Measured properties

Task: give the experimental result for HgS (at 3390 nm, r41, unclamped).
Answer: Pockels coefficient 2.7 pm/V

Q: What Pockels coefficient has been measured for KNbO3 (at 632.8 nm, orthorhombic mm2, r42, unclamped)?
A: 450 pm/V.

Task: give the experimental result for KNbO3 (at 633 nm, orthorhombic, r33, unclamped).
Answer: Pockels coefficient 64 pm/V

Q: What Pockels coefficient has been measured for LiTaO3 (at 633 nm, r22, high frequency (radio frequency or higher))?
A: 1 pm/V.

Q: What Pockels coefficient has been measured for HgS (at 630 nm, point group 32, r11)?
A: 3.1 pm/V.

Q: What Pockels coefficient has been measured for GaAs (cubic (-43m), r41, at 3.39 and 10.6 um, the latter clamped)?
A: 1.6 pm/V.

Q: What Pockels coefficient has been measured for GaAs (at 900 nm, r41)?
A: 1.1 pm/V.

Task: give the experimental result for LiNbO3 (at 1150 nm, r22, unclamped, single domain).
Answer: Pockels coefficient 5.3 pm/V